Measured properties

| formula | cohesive energy [kJ/mol], measured |
|---|---|
| Ni (heat of atomization) | 423 |
| Y (hexagonal, heat of sublimation, 298 K) | 424 |
| In (atomisation enthalpy at 298.15 K, 298 K) | 243.3 |
| Tl (enthalpy of atomisation at 298.15 K, 298.15 K) | 182.2 |
| Ru (atomization enthalpy at 0 K, 0 K) | 650 |
| Zr (standard enthalpy of atomization, 298 K) | 609 |
| Sc (sublimation enthalpy) | 381 |
| Mg (hcp, heat of atomization at 298 K, 298 K) | 151 |
| C (Fd-3m, diamond) | 718 |
| Fe (enthalpy of atomisation) | 406 |
| Pr (sublimation enthalpy at 25 C, 298 K) | 355.6 |
| Be (enthalpy of atomization at 298 K, 298 K) | 321 |